Experimental results

By experiment, one obtains for Mn2Y(AsO4)(OH)4 (at 589 nm, retzian, greatest principal value) a refractive index of 1.8.
Measurements on Na6Si2O7(H2O)11 (at 589 nm, greatest principal value) yield a refractive index of 1.5.